Values from experiment

| formula | formation enthalpy [kcal/mol], measured |
|---|---|
| K2HPO4 | -426 |
| Ni(ClO4)2(H2O)6 (298.15 K) | -487 |
| ScF3 (298 K) | -389 |
| CdCl2(NH3)6 (298 K) | -238 |
| Ce2O3 (hexagonal, 298.15 K) | -431 |
| CuCl2 (291 K) | -53 |
| BaO (291 K) | -133 |
| PbF2 (298 K) | -158 |
| Sb2O3 (298 K) | -166 |
| RbAl(SO4)2(H2O)2 (298 K) | -722 |
| LiF (Fm-3m, NaCl structure, 298 K) | -146 |
| Ta2O5 (powder, β, 298.15 K) | -489 |
| Fe(OH)3 (precipitated, 298.15 K) | -197 |
| PbF2 (α, 298 K) | -162 |
| KHg8 (298 K) | -25 |
| FeP (298 K) | -28 |